Experimental results

compound & method & band gap [eV] \\
\hline
ZrSiO4 (body-centred tetragonal, approximate) & experiment & 6.5 \\